KB(CN)4 (tetragonal) was studied experimentally, and its melting point equals 430 °C.